Laboratory data

## TbAl (orthorhombic)
Measured results
Néel temperature: 72 K

## MnIn0.4Cr1.6S4
Measured results
Néel temperature: 18 K

## Mn (α, cubic)
Measured results
Néel temperature: 95 K

## CrSe1.07
Measured results
Néel temperature: 232 K

## CeAl2Ga2
Measured results
Néel temperature: 8.5 K

## ErAlO3 (Pnma, orthorhombic)
Measured results
Néel temperature: 0.6 K

## ErCrO3 (canted antiferromagnet (weak ferromagnet) below TN)
Measured results
Néel temperature: 132.9 K

## Mn0.227Pd0.773 (long-period antiphase-domain superstructure)
Measured results
Néel temperature: 205 K

## Nd2B5 (P21/c)
Measured results
Néel temperature: 32.7 K

## KMnF3 (Pnma)
Measured results
Néel temperature: 88 K

## Rb3CoCl5 (tetragonal)
Measured results
Néel temperature: 1.14 K

## ErMnO3 (Pnma, orthorhombic perovskite, approximate; incommensurate to paramagnetic transition)
Measured results
Néel temperature: 40 K

## LaO0.96F0.04FeAs (nominal F content, non-superconducting sample)
Measured results
Néel temperature: 120 K

## FeF2
Measured results
Néel temperature: 78.35 K

## Mn27Si47 (possible second-phase effects)
Measured results
Néel temperature: 42 K

## Dy (P63/mmc, hcp, onset of helical order)
Measured results
Néel temperature: 179 K